Cu (film, electroplated, pyrophosphate bath) by measurement -> Young's modulus 117 GPa
TiC by measurement -> Young's modulus 439 GPa
Fe (ingot iron, typical value, 298 K) by measurement -> Young's modulus 205 GPa
In (fct) by measurement -> Young's modulus 10.8 GPa
ZnS (F-43m, zincblende) by measurement -> Young's modulus 82.5 GPa
C (Fd-3m, diamond) by measurement -> Young's modulus 1144.6 GPa
Be (hcp, average) by measurement -> Young's modulus 303 GPa
W (isotropic average from single-crystal elastic constants, 673 K) by measurement -> Young's modulus 395 GPa
Ta (300 K) by measurement -> Young's modulus 180 GPa
WSi2 (ceramic, 1366 K) by measurement -> Young's modulus 250 GPa
Al6Si2O13 (ceramic, mullite) by measurement -> Young's modulus 200 GPa
Sn (commercial purity) by measurement -> Young's modulus 47 GPa